Measured properties

formula & method & reflectance [%] \\
\hline
Au (gold, approximate, visible light) & experiment & 74 \\
FeS (P4/nmm, at 640 nm, mackinawite, R2, higher polarised value, natural mineral, minor Ni) & experiment & 48.2 \\
C (graphite, white light (3050 K source), relative to pyrite 54.5%, mean over orientations, 298 K) & experiment & 12.5 \\
CuAuTe4 (at 400 nm, kostovite, R1, lower-reflectance polarisation) & experiment & 38.7 \\